Experimental results

## Cr (at 588 nm, polished bulk mirror)
Experimental results
extinction coefficient: 4.5

## Si (at 14930 nm)
Experimental results
extinction coefficient: 0.00012

## Ag (film, at 1938 nm)
Experimental results
extinction coefficient: 14

## Pt (at 10000 nm)
Experimental results
extinction coefficient: 38